Experimental results

composition, source, formation enthalpy [kJ/mol]
BaI2(NH3)2, measured, -809
In2Te3 (cubic), measured, -191
ZnBr2 (ZnCl2 type), measured, -329
Ag2O3, measured, 33.89
TiAl3 (from fcc Al and alpha-Ti), measured, -149.6
"FeSiO3 (ferrosilite, 298 K)", measured, -1194
FeBr2(NH3) (298 K), measured, -381.1
Fe0.947O (298 K), measured, -264